Sn (gray) by measurement -> density 5.769 g/cm³
KCl (448 K) by measurement -> density 1.9526 g/cm³
CdI2 (hexagonal, 298 K) by measurement -> density 5.64 g/cm³
Nb3Cl5O2 (Pnnm, X-ray density, 295 K) by measurement -> density 4.14 g/cm³
Mn3(PO4)2(H2O)4 (P21/c, metaswitzerite, measured specific gravity) by measurement -> density 2.95 g/cm³
Ag3AsS3 (R3c, proustite, measured on mineral) by measurement -> density 5.57 g/cm³
PuB2 (hexagonal, theoretical density from lattice) by measurement -> density 12.67 g/cm³
Ag (commercial purity, 298 K) by measurement -> density 10.49 g/cm³
Zn0.6Cu0.4Cr0.5Gd0.06Fe1.44O4 (Fd-3m, powder, cubic spinel, X-ray density) by measurement -> density 5.49 g/cm³
CaSiO3 (wollastonite, given as specific gravity) by measurement -> density 2.9 g/cm³
EuCl2 (Pnma, orthorhombic) by measurement -> density 4.86 g/cm³
Pu (ε) by measurement -> density 16.39 g/cm³
V (given as specific gravity) by measurement -> density 6.11 g/cm³
NiAs (niccolite, 298 K) by measurement -> density 7.784 g/cm³
BaNa2Nb5O14F (P4/mbm, tetragonal) by measurement -> density 4.88 g/cm³
PbCu3(VO4)2Cl2 (Ibam, leningradite, measured specific gravity) by measurement -> density 4.81 g/cm³
Al2PO4(OH)3 (298 K) by measurement -> density 2.696 g/cm³
KMg3(AlSi3O10)(OH)2 (phlogopite, given as specific gravity) by measurement -> density 2.86 g/cm³
CaZrAl9O15(BO3) (painite, specific gravity of natural gem) by measurement -> density 4.01 g/cm³
KTh2(PO4)3 (Cc, monoclinic) by measurement -> density 5.451 g/cm³
CsAl(SO4)2(H2O)12 (298 K) by measurement -> density 2.022 g/cm³
CuO (specific gravity 60/60 F, 289 K) by measurement -> density 6.4 g/cm³
RbZn4Ga5S12 (hexagonal setting, rhombohedral, calculated from X-ray cell) by measurement -> density 3.785 g/cm³
Si3N4 (α) by measurement -> density 3.167 g/cm³
Pu (α (monoclinic)) by measurement -> density 19.84 g/cm³
Pr2W2O9 (P21/c) by measurement -> density 7.81 g/cm³
MgB2 (P6/mmm, AlB2 type, theoretical (X-ray) density) by measurement -> density 2.62 g/cm³
Na2Si2O5 (P21/c, β, X-ray density) by measurement -> density 2.567 g/cm³
Be3Al2(SiO3)6 (beryl, emerald variety) by measurement -> density 2.71 g/cm³
NdCl3(H2O)6 (298 K) by measurement -> density 2.3 g/cm³
Fe3O4 (Fd-3m, magnetite, inverse spinel, calculated from measured cell) by measurement -> density 5.196 g/cm³
CrBr2 (C2/m, monoclinic, directly observed density) by measurement -> density 4.356 g/cm³